Measurements on AgI (powder, α, pressed powder, for Ag, 418 to 493 K) yield an activation energy of diffusion of 0.097 eV. Measurements on KBr (powder, for Ag, 423 to 473 K) yield an activation energy of diffusion of 1.09 eV. Measurements on Zn (for Zn) yield an activation energy of diffusion of 0.94534 eV. By experiment, one obtains for Si (low dopant concentration, for Ga) an activation energy of diffusion of 3.51 eV. By experiment, one obtains for CuI (γ, below 370 C, for I) an activation energy of diffusion of 1.9991 eV. By experiment, one obtains for KBr (anion diffusion via vacancy pairs only, from fit to tracer diffusion data, for Br) an activation energy of diffusion of 2.6 eV. Measurements on AgCl (for Cd, 623 to 673 K) yield an activation energy of diffusion of 1.36 eV. By experiment, one obtains for KBr (without irradiation, for Mg, 673 to 923 K) an activation energy of diffusion of 0.39 eV. Measurements on Fe (α, for O) yield an activation energy of diffusion of 0.98 eV. Measurements on SiC (α, for Si, 2273 to 2573 K) yield an activation energy of diffusion of 7.2 eV. Measurements on GaAs (for Au, 1013 to 1298 K) yield an activation energy of diffusion of 1 eV. By experiment, one obtains for InSb (lower Zn concentration, for Zn) an activation energy of diffusion of 2.61 eV. By experiment, one obtains for Be (for Be, along c) an activation energy of diffusion of 1.7086 eV. By experiment, one obtains for KBr (high-temperature region, below 973 K, for Br) an activation energy of diffusion of 2.61 eV. Measurements on AgI (α, from 145 C to about 50 C below melting, for I) yield an activation energy of diffusion of 0.7025 eV. By experiment, one obtains for V (diffusion of Si into the metal; T is the average temperature, for Si, 1373 K) an activation energy of diffusion of 2.6539 eV. Measurements on GaAs (film, epitaxial, for Zn) yield an activation energy of diffusion of 1.7 eV. By experiment, one obtains for Cu (self-diffusion, for Cu) an activation energy of diffusion of 2.1 eV. Measurements on ZnS (Zn pressure 1 atm, for Zn, 1213 to 1303 K) yield an activation energy of diffusion of 3.25 eV. Measurements on Ge (interstitial mechanism, for H) yield an activation energy of diffusion of 0.38 eV. By experiment, one obtains for Si (interstitial Fe+, intrinsic Si, for Fe, 273 to 1343 K) an activation energy of diffusion of 0.66 eV. By experiment, one obtains for CsI (for Na, 641 to 866 K) an activation energy of diffusion of 1.52 eV. By experiment, one obtains for Ge (for B) an activation energy of diffusion of 4.5 eV. Measurements on Fe (Fm-3m, fcc, for Fe, 1444 to 1634 K) yield an activation energy of diffusion of 2.94 eV.